Reported measurements

Measurements on BaTiO3 (powder, tetragonal) yield a unit cell of a = 3.997 Å, c = 4.024 Å.
By experiment, one obtains for Cu2ZnGeSe4 (reported as stannite, Cu/Zn disorder likely) a unit cell of a = 5.606 Å.